Q: What second-harmonic coefficient has been measured for AgGaSe2 (I-42d, chalcopyrite, largest phase-matchable coefficient)?
A: 33 pm/V.